Laboratory data

Q: What core-level binding energy has been measured for ZnO (P63mc, wurtzite, Zn 2p3/2, nanowires 135-200 nm thick, C 1s at 284.6 eV, for Zn)?
A: 1022.4 eV.

Q: What core-level binding energy has been measured for LaSb (3d5/2 main peak, for La)?
A: 834 eV.